Experimental results

Fe3O4 (Fd-3m, magnetite, α, 298.15 K) by measurement -> heat capacity 151 J/(mol K)
NH4Cl (salammoniac, 298 K) by measurement -> heat capacity 84 J/(mol K)
AlOOH (Pnma, diaspore, 298 K) by measurement -> heat capacity 53 J/(mol K)
Ca (298 K) by measurement -> heat capacity 26 J/(mol K)
Mo (298 K) by measurement -> heat capacity 24 J/(mol K)
CaCl2(H2O)6 (273 K) by measurement -> heat capacity 290 J/(mol K)
Mo (Im-3m, bcc, 298 K) by measurement -> heat capacity 23 J/(mol K)
Bi (298 K) by measurement -> heat capacity 26 J/(mol K)
S (298 K) by measurement -> heat capacity 24 J/(mol K)
GeTe (298 K) by measurement -> heat capacity 50 J/(mol K)
H2O (P63/mmc, ice Ih, 273.15 K) by measurement -> heat capacity 38 J/(mol K)
FeAl2O4 (Fd-3m, spinel, 298.16 K) by measurement -> heat capacity 124 J/(mol K)